Laboratory data

compound, source, refractive index
"TiO2 (P42/mnm, rutile, mean index, visible light)", experimental, 2.76
"Pb(UO2)(SiO4)(H2O) (at 589 nm, kasolite, greatest principal value)", experimental, 1.95
"SrAl2Si2O8 (at 589 nm, synthetic fibres, feldspar structure uncertain, least principal value)", experimental, 1.574
"Ag3AsS3 (at 589 nm, proustite, in the basal plane)", experimental, 3.088
"C (diamond, CVD disc, millimetre waves near 170 GHz, 773 K)", experimental, 2.397
"SrZnF4 (at 589 nm, in the basal plane)", experimental, 1.455
"NaBi(MoO4)2 (at 706.5 nm, scheelite type, along c)", experimental, 2.196
CsI (at 30000 nm), experimental, 1.71
"Ta2O5 (film, at 550 nm, e-beam evaporated or sputtered)", experimental, 2.16
"MgSb2O6 (P42/mnm, at 589 nm, byströmite, in the basal plane)", experimental, 1.908
Nb (at 506 nm), experimental, 2.89
"MgS (Fm-3m, at 589 nm, B1)", experimental, 2.271
"Cu (film, at 7000 nm, thick annealed film)", experimental, 5.25
"RbGa(SO4)2(H2O)12 (at 589 nm, alum, relative to air, 286 to 288 K)", experimental, 1.4658
"Be3Al2Si6O18 (at 589 nm, beryl, emerald, in the basal plane)", experimental, 1.578
"SrVSi2O7 (Cmcm, at 589 nm, haradaite, greatest principal value)", experimental, 1.73
"KBr (at 435.8 nm, 296 K)", experimental, 1.5815
"K2Ni(SO4)2(H2O)6 (at 656 nm, least principal value)", experimental, 1.4813
"InSb (F-43m, sphalerite, average between LO phonon and gap (n infinity), 298 K)", experimental, 3.96
"NH4HF2 (at 589 nm, solid, middle principal value, 298 K)", experimental, 1.39
Al2O3 (α), experimental, 1.76
"HgS (at 1000 nm, rhombohedral, along c)", experimental, 3.005
"KNaCaY2Si6O12(OH)10(H2O)4 (at 589 nm, ashcroftine, along c)", experimental, 1.545
"Na4P2O7(H2O)10 (at 589 nm, middle principal value, 298 K)", experimental, 1.453
"CaSO4 (P6222, at 589 nm, γ (soluble anhydrite), in the basal plane)", experimental, 1.501
"Na2Al2Si3O10(H2O)2 (at 589 nm, natrolite, average for natural mineral, middle principal value)", experimental, 1.481
"MgCO3(H2O)5 (at 589 nm, lansfordite, greatest principal value)", experimental, 1.502
"Ca5(PO4)3F (at 589 nm, fluorapatite, along c, 297 K)", experimental, 1.6321
"KAl2(AlSi3O10)(OH)2 (at 589 nm, muscovite, least principal value)", experimental, 1.55
"LiNbO3 (at 1200 nm, in the basal plane)", experimental, 2.2407
"BeO (at 630 nm, along c, 295.55 K)", experimental, 1.7323
"Fe2O3 (at 589 nm, hematite, along c)", experimental, 2.94